formula	core-level binding energy (lab-measured) [eV]
Al2O3 (film, O 1s, Al-O component, ALD film, for O)	532.2
Ce (4s, for Ce)	288
Cr (2p3/2, for Cr)	575
La (4d, for La)	104
NiO (O 1s, for O)	529.4
Al2Si2O5(OH)4 (kaolinite, 2p, for Si)	102.98
Mo0.95Re0.05S2 (3d5/2, Mo surrounded by 6 Mo atoms, for Mo)	229.6
Nd (4d, doublet unresolved, for Nd)	120.5
Pb0.98Ga0.02Te (2p3/2, Ga+ component, for Ga)	1118.8
KI (2p1/2, for K)	296.1
Gd (5s, for Gd)	43.5
Ti (L2 (2p1/2), for Ti)	461.5
InF3 (3d5/2, for In)	446
NiO (film, 2p3/2, Ni(II) main peak, for Ni)	854
CaHPO4(H2O)2 (powder, brushite, 2s, for Ca)	438
LaFe0.57Co0.38Pd0.05O3 (perovskite, Pd 3d5/2, calcined at 800 °C, for Pd)	337